Experimental results

Cu (polycrystal, coarse-grained, fully dense) | measured | shear modulus 48 GPa
Mg2SiO4 (α (olivine)) | measured | shear modulus 82 GPa
CaF2 | measured | shear modulus 42 GPa
Fe40Ni40B20 (amorphous, 298 K) | measured | shear modulus 60 GPa
LiIO3 | measured | shear modulus 22 GPa
SiO2 (quartz, isotropic average computed from measured single-crystal stiffnesses, natural quartz, 298 K) | measured | shear modulus 47 GPa
Sb | measured | shear modulus 20 GPa
BaF2 (Fm-3m, fluorite, Hill average of single-crystal constants, 298 K) | measured | shear modulus 26 GPa
MgO (Fm-3m, rock salt, Hill average of single-crystal elastic constants, 298 K) | measured | shear modulus 131 GPa
Cu0.854Zn0.146 (polycrystal, annealed wire, 673 K) | measured | shear modulus 35 GPa
RbCl (Fm-3m, rock salt, Hill average from single-crystal stiffnesses, 298 K) | measured | shear modulus 7.6 GPa
Al (approximate, sample dependent) | measured | shear modulus 26 GPa
(Mg0.85Fe0.11)2SiH0.16O4 (Fd-3m, hydrous ringwoodite (γ), hydrous, 1.0 wt% H2O, aggregate, finite strain fit, 298 K) | measured | shear modulus 103 GPa
U (polycrystal, as cast, 298 K) | measured | shear modulus 83 GPa
Au | measured | shear modulus 28 GPa
CaTiO3 (perovskite, Voigt-Reuss-Hill average, 298 K) | measured | shear modulus 104 GPa
SnO2 (P42/mnm, rutile) | measured | shear modulus 102 GPa
ZnSe | measured | shear modulus 29 GPa
Al4.5Si1.5O9.75 (Pbam, ceramic, mullite, 0.4% porosity) | measured | shear modulus 89 GPa
Fe72.5Ga27.5 (Im-3m, A2, along [100]) | measured | shear modulus 101 GPa
Mg (polycrystal, as-extruded, textured, shear polarised along transverse direction, 298 K) | measured | shear modulus 17 GPa
TiO2 (polycrystal, density 4250 kg/m3, read from graph, 298 K) | measured | shear modulus 112 GPa
SiO2 (coesite, Voigt-Reuss-Hill average, 298 K) | measured | shear modulus 62 GPa
Al (80 K) | measured | shear modulus 29 GPa